Measured properties

In (tetragonal, adiabatic, 298 K) by measurement -> elastic constant C13 41.5 GPa
KH2PO4 (tetragonal, 298 K) by measurement -> elastic constant C13 16 GPa
Na0.47Ca0.53Al1.53Si2.47O8 (plagioclase, natural An53, finely twinned, treated as monoclinic, X=a Y=b Z=c*) by measurement -> elastic constant C13 44.2 GPa
Gd (P63/mmc, α, close-packed hexagonal, 300 K) by measurement -> elastic constant C13 20.73 GPa
Y (hexagonal, 400 K) by measurement -> elastic constant C13 21 GPa
LiNbO3 (trigonal, constant electric field) by measurement -> elastic constant C13 75 GPa
SiO2 (α-quartz, 298 K) by measurement -> elastic constant C13 12.6 GPa
ZnO (P63mc, wurtzite) by measurement -> elastic constant C13 105 GPa
Nd (P63/mmc, α-La type (dhcp)) by measurement -> elastic constant C13 16.6 GPa
CaMgSiO4 (monticellite (olivine), 298 K) by measurement -> elastic constant C13 71 GPa
CaMoO4 (tetragonal 4/m) by measurement -> elastic constant C13 44.6 GPa
LiTaO3 by measurement -> elastic constant C13 74 GPa